Experimental results

In the laboratory, MgO (cubic, 298 K) shows an elastic constant C44 of 156 GPa.
In the laboratory, Ag3AsS3 (proustite, 293 K) shows an elastic constant C44 of 9 GPa.
According to lab measurements, TiC (cubic, 298 K) has an elastic constant C44 of 175 GPa.
According to lab measurements, CsBr (300 K) has an elastic constant C44 of 7.47 GPa.
In the laboratory, InSb (F-43m, ZnS type, adiabatic) shows an elastic constant C44 of 30.2 GPa.
According to lab measurements, CaF2 has an elastic constant C44 of 33.92 GPa.
According to lab measurements, MnF2 (100 K) has an elastic constant C44 of 32.08 GPa.
In the laboratory, CdTe (cubic) shows an elastic constant C44 of 20 GPa.
According to lab measurements, Si (300 K) has an elastic constant C44 of 80 GPa.
According to lab measurements, BaMgF4 (293 K) has an elastic constant C44 of 32.1 GPa.
In the laboratory, C (Fd-3m, diamond, 300 K) shows an elastic constant C44 of 576 GPa.
According to lab measurements, CdS (hexagonal) has an elastic constant C44 of 15.04 GPa.
According to lab measurements, Al63.5Cu24.5Fe12 (icosahedral quasicrystal, 298 K) has an elastic constant C44 of 66 GPa.
According to lab measurements, EuSe (Fm-3m, NaCl type) has an elastic constant C44 of 22.8 GPa.
In the laboratory, O2 (γ, 54 K) shows an elastic constant C44 of 0.28 GPa.
According to lab measurements, Zr (P63/mmc, hcp) has an elastic constant C44 of 36.3 GPa.
In the laboratory, Ta shows an elastic constant C44 of 87 GPa.
According to lab measurements, Na2Al2Si3O10(H2O)2 (natrolite, 298 K) has an elastic constant C44 of 19.7 GPa.
According to lab measurements, Mo0.93Re0.07 (Im-3m, bcc, 300 K) has an elastic constant C44 of 114.8 GPa.
According to lab measurements, TeO2 (tetragonal, 298 K) has an elastic constant C44 of 24.4 GPa.
According to lab measurements, Na (Im-3m, bcc) has an elastic constant C44 of 4.3 GPa.
According to lab measurements, LiCl has an elastic constant C44 of 27.6 GPa.
In the laboratory, Mg2Ge shows an elastic constant C44 of 46.5 GPa.
In the laboratory, CsCl (Pm-3m, CsCl type, adiabatic, 286 K) shows an elastic constant C44 of 8.17 GPa.
According to lab measurements, Fe2SiO4 (fayalite, 300 K) has an elastic constant C44 of 32.28 GPa.
According to lab measurements, In (tetragonal) has an elastic constant C44 of 6.51 GPa.
In the laboratory, CuCl (cubic) shows an elastic constant C44 of 14.5 GPa.
In the laboratory, Al2O3 (rhombohedral) shows an elastic constant C44 of 147.7 GPa.
In the laboratory, CdTe (F-43m, zincblende, 77 K) shows an elastic constant C44 of 19.6 GPa.
According to lab measurements, KBr (Fm-3m, NaCl structure, adiabatic, 77 K) has an elastic constant C44 of 5.2 GPa.
In the laboratory, TiC (Fm-3m, NaCl structure) shows an elastic constant C44 of 178.8 GPa.
In the laboratory, PbS (cubic) shows an elastic constant C44 of 16.9 GPa.